{"formula": "Au (673 K)", "source": "lab-measured", "thermal conductivity [W/(m K)]": 300}
{"formula": "Ti (polycrystal, commercial purity, approximate mean value, 273 to 353 K)", "source": "lab-measured", "thermal conductivity [W/(m K)]": 16}
{"formula": "Cu (873 K)", "source": "lab-measured", "thermal conductivity [W/(m K)]": 344}
{"formula": "TiB2 (ceramic, hot-pressed at 1700 C, no additive, 1073 K)", "source": "lab-measured", "thermal conductivity [W/(m K)]": 67}
{"formula": "U (polycrystal, orthorhombic, no preferred orientation, 298 K)", "source": "lab-measured", "thermal conductivity [W/(m K)]": 27}
{"formula": "Pt (93 K)", "source": "lab-measured", "thermal conductivity [W/(m K)]": 75}
{"formula": "Si3N4 (ceramic, pressureless sintered, 1273 K)", "source": "lab-measured", "thermal conductivity [W/(m K)]": 16}
{"formula": "Dy (194 K)", "source": "lab-measured", "thermal conductivity [W/(m K)]": 9}
{"formula": "Cd (473 K)", "source": "lab-measured", "thermal conductivity [W/(m K)]": 92}
{"formula": "BN (hexagonal, 5-layer flake, not bulk, in the basal plane)", "source": "lab-measured", "thermal conductivity [W/(m K)]": 250}
{"formula": "MgAl2O4 (ceramic, spinel, 873 K)", "source": "lab-measured", "thermal conductivity [W/(m K)]": 8}
{"formula": "Se (amorphous, vitreous, 298 K)", "source": "lab-measured", "thermal conductivity [W/(m K)]": 0.51}